Measured properties

Experiments find that SiC (ceramic, typical recommended value, 773 K) has a thermal conductivity of 55 W/(m K).